Measured properties

Experiments find that GaAs (F-43m, zincblende) has a zone-centre TO phonon of 267 cm⁻¹. Experiment gives MgO (cubic) a zone-centre TO phonon of 401 cm⁻¹.